Li2La2Ti3O10
Energy gap: 3.64 eV

Li2GeO3
Energy gap: 6.0 eV